formula, source, work of adhesion [J/m²]
"TiB2 (liquid metal, argon, with Co)", experimental, 2.6
"Al2O3 (liquid metal, high vacuum or neutral gas, with Sn, 1373 K)", experimental, 0.2
"CeO1.9 ((111) face, 3.6 nm Ag particles, with Ag, 300 K)", experimental, 2.3
"ZrO2 (liquid metal, in Ar + H2, with Co)", experimental, 1.3
"Al2O3 (R-3c, (0001) face, α, liquid metal, in Ar + H2, with Co)", experimental, 1.4
"Ti2O3 (liquid metal, with Cu, 1423 K)", experimental, 0.74
"Al2O3 (liquid metal, at metal's melting point, with Pd)", experimental, 0.73
"SiO2 (liquid metal, in high vacuum, with Au, 1353 K)", experimental, 0.23
"SiO2 (liquid metal, in He-5%H2, with Ag, 1373 K)", experimental, 0.17
"MgO (film, (100) face, solid 7 ML Cu film, roughness factor taken as 1.14, with Cu, 298 K)", experimental, 1.9